[experimental] CuF2(H2O)2 (C2/m, for Cu-F, 298 K): bond length = 1.9 Å
[experimental] ZrAl2 (P63/mmc, C14, for Zr-Zr): bond length = 3.2 Å
[experimental] Na0.33V2O5 (β, metal-metal separation, not a direct bond, for V-V): bond length = 3.1 Å
[experimental] SrF2 (for Sr-F): bond length = 2.5 Å
[experimental] CaIrO3 (Pnma, polycrystal, perovskite, GdFeO3 type, shortest, Ir-O1 bond, for Ir-O, 298 K): bond length = 2 Å
[experimental] CaIrO3 (Cmcm, post-perovskite, two short Ir-O1 bonds of compressed octahedron, for Ir-O, 298 K): bond length = 2 Å
[experimental] CeNiSi2 (Cmcm, CeNiSi2 type, within Si zigzag chains, for Si-Si): bond length = 2.5 Å
[experimental] K4Mo2Cl8(H2O)2 (for Mo-Mo): bond length = 2.1 Å
[experimental] BaNi(CN)4(H2O)4 (C2 site, for Ni-C): bond length = 1.9 Å
[experimental] CaTiSiO5 (sphene, mean of 7 bonds, for Ca-O): bond length = 2.5 Å
[experimental] SiO2 (amorphous, for Si-O): bond length = 1.6 Å
[experimental] OsP2 (Pnnm, marcasite/loellingite type, for P-P, 298 K): bond length = 2.2 Å